Laboratory data

When CrPt (tetragonal) is measured, the magnetic order is antiferromagnetic.
When HoAu (Pm-3m, CsCl type) is measured, the magnetic order is antiferromagnetic.
Researchers measured Cs3C60 (bcc) and found that its magnetic order is antiferromagnetic.
Researchers measured MnCoSi (Pnma, TiNiSi type, helical) and found that its magnetic order is antiferromagnetic.
When V2O3 (C2/c, monoclinic, low-temperature insulating phase) is measured, the magnetic order is antiferromagnetic.
When Ir0.18Mn0.82 is measured, the magnetic order is antiferromagnetic.
Researchers measured Er (helical spin order superposed in perpendicular plane) and found that its magnetic order is ferromagnetic.
Researchers measured MnF2 (tetragonal, rutile-related) and found that its magnetic order is antiferromagnetic.